Measured properties

formula, source, density [g/cm³]
Mg2SiO4 (wadsleyite (β)), experimental, 3.47
Cu3AsSe3 (mgriite), experimental, 4.93
SrC2, experimental, 3.26
CaAl2O4(H2O)10, experimental, 1.72